Mg1.5FeTi0.5O4 (Fd-3m, polycrystal, spinel, quenched from 1200 C) | experimental | saturation moment per atom 0.13 μB
Co2MnGa (low temperature compared to Tc) | experimental | saturation moment per atom 1 μB
HoFe10V2 (I4/mmm, ThMn12 type, 4.2 K) | experimental | saturation moment per atom 0.488 μB
CuCr1.75Rh0.25Se4 (Fd-3m, spinel, 4.5 K) | experimental | saturation moment per atom 0.571 μB
CsFeF3 (6H) | experimental | saturation moment per atom 0.28 μB
Pr0.2Dy0.8Al2 (4.2 K) | experimental | saturation moment per atom 2.39 μB
Co2VO4 (spinel) | experimental | saturation moment per atom 0.19 μB
Tb2Co7B3 (P6/mmm) | experimental | saturation moment per atom 0.883 μB
Fe1.6Ga1.4O4 (spinel, quenched) | experimental | saturation moment per atom 0.536 μB
SrFe12O19 (hexaferrite) | experimental | saturation moment per atom 0.631 μB
Mn0.955Co1.045Ge (Pnma, polycrystal, TiNiSi type, at 7 T, 5 K) | experimental | saturation moment per atom 1.21 μB
BaFe11.5Sb0.5O19 (polycrystal, magnetoplumbite, oriented polycrystal, along orientation direction, 0 K) | experimental | saturation moment per atom 0.438 μB